Q: What unit cell has been measured for Al5Ba4 (P63/mmc)?
A: a = 6.092 Å, c = 17.782 Å.

Task: give the experimental result for Au61.2Sn24.5Eu14.3 (2/1 approximant, Tsai-type).
Answer: unit cell a = 24.87 Å

Q: What unit cell has been measured for Rb2SeCl6 (Fm-3m, K2PtCl6 type (J1_1))?
A: a = 10 Å.

Task: give the experimental result for Fe0.3NbS2.
Answer: unit cell a = 3.28 Å, c = 12.08 Å

Task: give the experimental result for AgCl (chlorargyrite).
Answer: unit cell a = 5.554 Å

Task: give the experimental result for Sb2MnO4.
Answer: unit cell a = 8.703 Å, c = 5.992 Å

Q: What unit cell has been measured for YbNiO3 (orthorhombic)?
A: a = 5.131 Å, b = 5.496 Å, c = 7.353 Å.

Task: give the experimental result for KMnF3 (Pm-3m, cubic).
Answer: unit cell a = 4.19 Å

Task: give the experimental result for H2 (P63/mmc, hcp).
Answer: unit cell a = 3.77 Å, c = 6.1 Å

Q: What unit cell has been measured for NaCoO2 (powder, rhombohedral)?
A: a = 2.88 Å, c = 15.58 Å.

Q: What unit cell has been measured for Bi12TiO20 (I23, γ, bcc sillenite)?
A: a = 10.176 Å.

Task: give the experimental result for Cu8GeSe6 (α, hexagonal).
Answer: unit cell a = 12.648 Å

Task: give the experimental result for AlP (zincblende).
Answer: unit cell a = 5.463 Å

Q: What unit cell has been measured for NaTaO3 (Pm-3m, perovskite)?
A: a = 3.881 Å.

Q: What unit cell has been measured for MoN (hexagonal, superstructure cell with doubled axes)?
A: a = 5.725 Å, c = 5.608 Å.

Task: give the experimental result for NaAl11O17 (β-Al2O3, hexagonal).
Answer: unit cell a = 5.58 Å, c = 22.45 Å

Task: give the experimental result for ErCo1.67V0.33 (Fd-3m, powder, MgCu2 type).
Answer: unit cell a = 7.198 Å

Task: give the experimental result for CaNaAlSi2O7 (P-421m, powder, melilite).
Answer: unit cell a = 7.634 Å, c = 5.051 Å

Q: What unit cell has been measured for Cu2ZnSnSe4 (powder)?
A: a = 5.696 Å, c = 11.385 Å.

Q: What unit cell has been measured for Al(H2AsO4)3(H2O)2 (orthorhombic)?
A: a = 12.3 Å, b = 4.64 Å, c = 8.61 Å.

Task: give the experimental result for BI3 (P63/m).
Answer: unit cell a = 6.991 Å, c = 7.364 Å

Task: give the experimental result for La (γ, cI2, phase stable above 868 C).
Answer: unit cell a = 4.265 Å

Q: What unit cell has been measured for Cu2CoSnS4 (I-42m, stannite, 300 K)?
A: a = 5.402 Å, c = 10.805 Å.

Q: What unit cell has been measured for SmBa2Cu3O7 (orthorhombic 1-2-3)?
A: a = 3.855 Å, b = 3.899 Å, c = 11.721 Å.